Experimental results

NH4Cl (at 589 nm, salammoniac) by measurement -> refractive index 1.6426
As2S3 (amorphous, at 1060 nm) by measurement -> refractive index 2.48
GaAs (at 2479.7 nm) by measurement -> refractive index 3.324
Zn5CaFe2(AsO4)6(H2O)14 (at 589 nm, fahleite, greatest principal value) by measurement -> refractive index 1.656
MgPt(CN)4(H2O)7 (at 589 nm, in the basal plane) by measurement -> refractive index 1.5532
SiO2 (amorphous, at 185.2 nm, fused silica, 291 K) by measurement -> refractive index 1.5743
C (Fd-3m, diamond, visible light, approximate) by measurement -> refractive index 2.4
K2Mg(SO4)2(H2O)4 (at 589 nm, leonite, greatest principal value) by measurement -> refractive index 1.486
LiNaSiO3 (at 589 nm, orthorhombic, middle principal value) by measurement -> refractive index 1.557
Fe2Al4Si5O18 (at 589 nm, sekaninaite, orthorhombic) by measurement -> refractive index 1.57
SiO2 (at 589 nm, low (α) quartz, in the basal plane) by measurement -> refractive index 1.544
Zn2AsO4OH (Pnnm, at 589 nm, adamite, natural mineral, varies with composition, greatest principal value) by measurement -> refractive index 1.763
InP (at 399.9 nm, 245 K) by measurement -> refractive index 4.2996
Cu(BF4)2(H2O)6 (at 589 nm, middle principal value) by measurement -> refractive index 1.5
Mg3ClB7O13 (at 589 nm, boracite) by measurement -> refractive index 1.66
BaSnO3 (Pm-3m, at 1000 nm, cubic perovskite) by measurement -> refractive index 1.94